Reported measurements

Be3Al2Si6O18 (at 589 nm, beryl, greatest principal value) | experimental | refractive index 1.6
NaF | experimental | refractive index 1.3
CsI (Na-doped scintillator) | experimental | refractive index 1.8
K2(UO2)2(Si2O5)3(H2O)4 (at 589 nm, weeksite, greatest principal value) | experimental | refractive index 1.6